Measured properties

HfN0.989 (Fm-3m, B1) by measurement -> unit cell a = 4.5 Å
Na4Cs2P6O18(H2O)6 by measurement -> unit cell a = 7.653 Å, b = 9.959 Å, c = 8.74 Å
HfBe2 (P6/mmm, AlB2 type) by measurement -> unit cell a = 3.788 Å, c = 3.168 Å
Fe2O3 (hematite) by measurement -> unit cell a = 5.035 Å
CsPbIBr2 (Pm-3m, α (cubic perovskite), high-temperature phase) by measurement -> unit cell a = 5.926 Å
EuCu2Si2 (I4/mmm, powder, ThCr2Si2 type, 300 K) by measurement -> unit cell a = 4.055 Å, c = 9.918 Å
TlS (R-3m, α-NaFeO2 type, normal conditions, quenched high-pressure phase) by measurement -> unit cell a = 3.945 Å, c = 21.788 Å
LiPO3 by measurement -> unit cell a = 16.453 Å, b = 5.405 Å, c = 13.086 Å
RbZn(HSeO3)2Br (monoclinic) by measurement -> unit cell a = 6.528 Å, b = 6.218 Å, c = 10.743 Å
Ba3.87Sm9.42Ti18O54 (orthorhombic tungsten bronze-type, superlattice cell, c doubled) by measurement -> unit cell c = 7.639 Å
MnNi0.85Fe0.15Ge (P63/mmc, polycrystal, Ni2In type, annealed ribbon, nominal composition, 298 K) by measurement -> unit cell a = 4.093 Å, c = 5.399 Å
Ca3Al2(OH)2F8(SO4)(H2O)2 (creedite) by measurement -> unit cell a = 13.936 Å, b = 8.606 Å, c = 9.985 Å
TbBr3 (monoclinic) by measurement -> unit cell a = 7.167 Å, b = 12.41 Å, c = 6.829 Å
Mg1.5PMo12O40(H2O)29 (Fd-3m, cubic, structure type B) by measurement -> unit cell a = 23.11 Å
LaSc3(BO3)4 (monoclinic C2/c) by measurement -> unit cell a = 7.727 Å, b = 9.84 Å, c = 12.046 Å
Cd3V2(SiO4)3 (Ia-3d) by measurement -> unit cell a = 12.03 Å
BaSi2 (P-3m1, high-pressure form, EuGe2 type) by measurement -> unit cell a = 4.047 Å, c = 5.33 Å
SmFe2Co8SiC0.5 (I41/amd, BaCd11 type) by measurement -> unit cell a = 9.887 Å, c = 6.397 Å
SnTe (Fm-3m, halite, 298 K) by measurement -> unit cell a = 6.313 Å
Sr (P63/mmc, hcp, higher-temperature allotrope) by measurement -> unit cell a = 4.32 Å, c = 7.06 Å
Tm2O3 (Ia-3, cubic C-type (bixbyite)) by measurement -> unit cell a = 10.487 Å
HfC0.95 (83 K) by measurement -> unit cell a = 4.634 Å
Fe3C (orthorhombic) by measurement -> unit cell a = 4.52 Å, b = 5.07 Å, c = 6.73 Å
Fe4Ti3SbO13(OH) (derbylite) by measurement -> unit cell a = 7.16 Å, b = 14.347 Å, c = 4.97 Å